- DyMn2O5 (Pbam): density (measured) 6.6 g/cm³